Laboratory data

[lab-measured] SnO (Mössbauer Debye temperature of Sn site, for Sn): Debye temperature = 229 K
[lab-measured] Cs (limit T to 0 K, calorimetric): Debye temperature = 40 K
[lab-measured] Be (hexagonal): Debye temperature = 1000 K
[lab-measured] Ni (low-temperature limit, calorimetric): Debye temperature = 440 K
[lab-measured] V (zero-temperature value, extrapolated from 4 K, elastic): Debye temperature = 399.19 K
[lab-measured] W (calorimetric, 0 K): Debye temperature = 388 K
[lab-measured] SrCl2 (Fm-3m, fluorite, isotropic Hill average from single-crystal elastic constants, elastic, 300 K): Debye temperature = 235.7 K
[lab-measured] La2O2SO4 (powder, common value for Y, La, Eu compounds, ±50 K, calorimetric): Debye temperature = 360 K
[lab-measured] LiF (from heat capacity at T near half the Debye temperature, calorimetric): Debye temperature = 650 K
[lab-measured] C (Fd-3m, diamond, approximate value): Debye temperature = 1840 K
[lab-measured] SiO2 (amorphous, low-temperature limit, elastic): Debye temperature = 495 K
[lab-measured] Ge (calorimetric, 210 K): Debye temperature = 365 K
[lab-measured] Zr (from low-temperature heat capacity, calorimetric): Debye temperature = 291 K
[lab-measured] Al (RRR 100000, Bloch-Gruneisen fit 20-300 K, resistivity): Debye temperature = 421 K
[lab-measured] PbTe (cubic): Debye temperature = 125 K
[lab-measured] BaF2 (Fm-3m, fluorite, from room-temperature elastic constants, Hill average, elastic, 298 K): Debye temperature = 280.8 K
[lab-measured] Re (hexagonal, approximate): Debye temperature = 430 K
[lab-measured] Pd: Debye temperature = 275 K
[lab-measured] Cu (resistivity): Debye temperature = 330 K
[lab-measured] Cu2S: Debye temperature = 145 K
[lab-measured] Al (measured at about half the Debye temperature): Debye temperature = 428 K
[lab-measured] C (Fd-3m, diamond, effective value at T near half the Debye temperature, calorimetric): Debye temperature = 2028 K
[lab-measured] Na (0 K): Debye temperature = 152 K
[lab-measured] GaP (F-43m, sphalerite): Debye temperature = 446 K